{"formula": "Sb2O5 (4d, for Sb)", "source": "lab-measured", "core-level binding energy [eV]": 36.4}
{"formula": "BaCe0.90Pd0.10O3 (perovskite, Pd 3d5/2, oxygen-deficient (3-δ), calcined at 1000 °C, for Pd)", "source": "lab-measured", "core-level binding energy [eV]": 337.7}
{"formula": "Ti3SiC2 (2p, for Ti)", "source": "lab-measured", "core-level binding energy [eV]": 454.9}
{"formula": "MoS2 (film, 2p3/2, for S)", "source": "lab-measured", "core-level binding energy [eV]": 161.9}
{"formula": "Fe2O3 (R-3c, film, hematite, 2p1/2, for Fe)", "source": "lab-measured", "core-level binding energy [eV]": 724.5}
{"formula": "Sr (M5 (3d5/2), for Sr)", "source": "lab-measured", "core-level binding energy [eV]": 133}
{"formula": "NaI (5s, relative to conduction band bottom, for I)", "source": "lab-measured", "core-level binding energy [eV]": 14.6}
{"formula": "SiO2 (amorphous, film, Si 2p, one of three resolved bulk components, lowest, for Si)", "source": "lab-measured", "core-level binding energy [eV]": 102.1}
{"formula": "CeO2 (O 1s, for O)", "source": "lab-measured", "core-level binding energy [eV]": 529.3}
{"formula": "CaZrO3 (1s, C1s at 285.0 eV, for O)", "source": "lab-measured", "core-level binding energy [eV]": 529.9}
{"formula": "SiO2 (amorphous, film, 2p, for Si)", "source": "lab-measured", "core-level binding energy [eV]": 104}
{"formula": "PbI2 (powder, 4f7/2, for Pb)", "source": "lab-measured", "core-level binding energy [eV]": 139.02}
{"formula": "La2O3 (O 1s, lattice oxygen, cleaned surface, for O)", "source": "lab-measured", "core-level binding energy [eV]": 528.9}
{"formula": "(NbSe4)3I (3d5/2, Se(-1+delta) near iodine, fitted component, for Se)", "source": "lab-measured", "core-level binding energy [eV]": 54.99}
{"formula": "Fe2O3 (1s, for O)", "source": "lab-measured", "core-level binding energy [eV]": 530.2}
{"formula": "YBa2Cu3O6.5 (tetragonal, 2s, relative to Fermi level, for O)", "source": "lab-measured", "core-level binding energy [eV]": 20.5}
{"formula": "Os (3p3/2, for Os)", "source": "lab-measured", "core-level binding energy [eV]": 2457}
{"formula": "BiOCl0.5Br0.5 (powder, 3d, lower-energy peak of doublet, nanosheets, for Br)", "source": "lab-measured", "core-level binding energy [eV]": 68.7}
{"formula": "C (graphitised carbon black, 1s, referenced to Au 4f7/2 = 83.8 eV, for C)", "source": "lab-measured", "core-level binding energy [eV]": 284.3}
{"formula": "Ce (4s, multiplet split, for Ce)", "source": "lab-measured", "core-level binding energy [eV]": 291}
{"formula": "Ga2O3 (O 1s, referenced to adventitious C 1s at 284.6 eV, for O)", "source": "lab-measured", "core-level binding energy [eV]": 530.6}
{"formula": "Se (2p3/2, for Se)", "source": "lab-measured", "core-level binding energy [eV]": 1433.9}
{"formula": "MgO (Mg 2p, main peak assigned to MgO in mixed combustion residue, for Mg)", "source": "lab-measured", "core-level binding energy [eV]": 50.1}
{"formula": "WO3 (film, 4f7/2, for W)", "source": "lab-measured", "core-level binding energy [eV]": 35.1}
{"formula": "FeS2 (Pa-3, powder, pyrite, higher-energy S component, line not stated; surface oxidised in Na2CO3 solution, for S)", "source": "lab-measured", "core-level binding energy [eV]": 163.47}
{"formula": "KF (2s, for F)", "source": "lab-measured", "core-level binding energy [eV]": 28}
{"formula": "TiO2 (P42/mnm, powder, rutile, Ti 2p1/2, natural rutile with Fe and V impurities, for Ti)", "source": "lab-measured", "core-level binding energy [eV]": 464.3}
{"formula": "W2C (C 1s, for C)", "source": "lab-measured", "core-level binding energy [eV]": 284.1}
{"formula": "Hf (4s1/2, for Hf)", "source": "lab-measured", "core-level binding energy [eV]": 538}
{"formula": "ZnS (film, S 2p3/2, relative to valence band maximum, for S)", "source": "lab-measured", "core-level binding energy [eV]": 160.2}
{"formula": "Ba (5p, for Ba)", "source": "lab-measured", "core-level binding energy [eV]": 15}
{"formula": "CaCu3Ti3.998Al0.001Nb0.001O12 (ceramic, 2p3/2, Ti4+ component of peak fit, for Ti)", "source": "lab-measured", "core-level binding energy [eV]": 458.02}